Laboratory data

Researchers measured K2LiBO3 (C2, shortest of the three B-O bonds, for B-O) and found that its bond length is 1.38 Å.
When H3PO4 (P21/c, monoclinic, three longer P-OH bonds, for P-O) is measured, the bond length is 1.57 Å.
When NiSO4(H2O)6 (water H2O(1), first H, for O-H) is measured, the bond length is 0.93 Å.
When CuO (C2/c, tenorite, for Cu-O) is measured, the bond length is 1.95 Å.
When Se (trigonal, for Se-Se) is measured, the bond length is 2.373 Å.
When LiBr (for Li-Br) is measured, the bond length is 2.751 Å.
Researchers measured Pd17Se15 (cP64, Pd(2) square site to Se(3), for Pd-Se) and found that its bond length is 2.53 Å.
Researchers measured Al5BO9 (mean over Al2 site AlO5 polyhedron, for Al-O, 873 K) and found that its bond length is 1.869 Å.
Researchers measured Cd3P2 (P42/nmc, for Cd-P) and found that its bond length is 2.52 Å.
Researchers measured LuNb6Cl18 (mean, apical (outer) Cl ligand, for Nb-Cl) and found that its bond length is 2.623 Å.
Researchers measured Pu5Pt3 (P63/mcm, Mn5Si3 type, for Pu-Pu) and found that its bond length is 3.05 Å.
When SrI2 (Pbca, SrI2-I orthorhombic, mean distance to I1 site, for Sr-I) is measured, the bond length is 3.31 Å.
Researchers measured TiO2 (Pbca, brookite, Ti-O(Ic) bond, for Ti-O, 553 K) and found that its bond length is 2 Å.
Researchers measured SiO2 (low α-quartz, mean Si-O distance, for Si-O) and found that its bond length is 1.605 Å.
Researchers measured K2SO4 (Pnma, β, mean in sulfate ion, for S-O) and found that its bond length is 1.449 Å.
When Hf3Ni2Si3 (Cmcm, orthorhombic, for Hf-Si) is measured, the bond length is 2.73 Å.
Researchers measured Mg0.39Fe0.52Ca0.09SiO3 (P21/c, pigeonite, shortest Si-O, Si(A)-O(2A), for Si-O) and found that its bond length is 1.585 Å.
Researchers measured P (black, orthorhombic, for P-P) and found that its bond length is 2.23 Å.
When Ni2B (I4/mcm, CuAl2 type, for Ni-Ni) is measured, the bond length is 2.377 Å.
Researchers measured ThCl4 (α, four nearest of eight neighbours, for Th-Cl) and found that its bond length is 2.85 Å.
Researchers measured ZrN (Fm-3m, NaCl type, for Zr-N) and found that its bond length is 2.31 Å.
When Bi0.8Dy0.2FeO3 (Pnma, ceramic, two middle bonds of octahedron; sample also contains R3c phase, for Fe-O, 298 K) is measured, the bond length is 2.0226 Å.
Researchers measured KSrBP2O8 (I-42d, shortest, site shared by disordered K and Sr, for Sr-O) and found that its bond length is 2.676 Å.
When Tl2Ba2CaCu2O8 (2212, to O1 site, for Ba-O, 130 K) is measured, the bond length is 2.788 Å.